Experimental results

[experimental] Rb4Th(NCS)8(H2O)2 (at 589 nm, greatest principal value): refractive index = 1.8
[experimental] CaMoO4 (long-wavelength electronic limit n_inf, extrapolated, along c): refractive index = 2
[experimental] SiO2 (at 589 nm, tridymite, least principal value, 298 K): refractive index = 1.5
[experimental] Al4SiO8 (at 486.1 nm, mullite, middle principal value): refractive index = 1.7
[experimental] Ca1.935Fe0.94Na0.005K0.005Mn0.005Mg0.01Al2.135Ti0.005Si2.985O12(OH) (at 589 nm, epidote, natural, greatest principal value): refractive index = 1.8
[experimental] Al(UO2)2(PO4)2(OH)(H2O)8 (at 589 nm, threadgoldite, middle principal value): refractive index = 1.6
[experimental] KFCa4Si8O20(H2O)8 (at 589 nm, apophyllite, greatest principal value): refractive index = 1.5
[experimental] TlBr (at 750 nm, cubic): refractive index = 2.4
[experimental] Fe2O3 (at 589 nm, maghemite, cubic): refractive index = 2.6
[experimental] SiO2 (at 1014 nm, quartz, least principal value): refractive index = 1.5
[experimental] CaB2Si2O8 (at 589 nm, danburite, birefringent): refractive index = 1.6
[experimental] GaP (at 310 nm): refractive index = 3.8
[experimental] KAlSi3O8 (at 589 nm, orthoclase, anisotropic crystal): refractive index = 1.5
[experimental] KMg3AlSi3O10F2 (at 589 nm, fluorophlogopite, synthetic mica, greatest principal value): refractive index = 1.5
[experimental] Ca3Cr2(SiO4)3 (Ia-3d, at 589 nm, garnet, pure synthetic end member): refractive index = 1.9
[experimental] TlGa(SO4)2(H2O)12 (at 589 nm, alum, 283 to 293 K): refractive index = 1.5
[experimental] Al6Si2O13 (at 589 nm, 3/2 mullite, middle principal value): refractive index = 1.6
[experimental] LiNbO3 (at 1600 nm, along c, 298 K): refractive index = 2.1
[experimental] Ge (at 10000 nm, 298 K): refractive index = 4
[experimental] C (diamond): refractive index = 2.4
[experimental] Hf (at 1240 nm, along c): refractive index = 4.5
[experimental] Ba2NaNb5O15: refractive index = 2.3
[experimental] PbTe (film, infrared, about 2.6 to 12 um): refractive index = 5.1
[experimental] SiO2 (at 589 nm, quartz (amethyst), least principal value): refractive index = 1.5
[experimental] PbCr2(OH)4(CO3)2(H2O) (at 589 nm, least principal value): refractive index = 1.7
[experimental] Na2Ca2Si9Al6O30(H2O)8 (at 589 nm, mesolite, least principal value, 298 K): refractive index = 1.5
[experimental] BeAl2O4 (at 589 nm, chrysoberyl, middle principal value): refractive index = 1.7
[experimental] Ba2NaNb5O15 (at 1060 nm, along c): refractive index = 2.2
[experimental] FeSO4OH(H2O)5 (at 589 nm, fibroferrite, in the basal plane): refractive index = 1.5
[experimental] LiF (Fm-3m, at 589 nm): refractive index = 1.4
[experimental] MgF2 (film, at 550 nm, evaporated layer): refractive index = 1.4
[experimental] PbCrO4 (P21/c, at 671 nm, crocoite, greatest principal value): refractive index = 2.7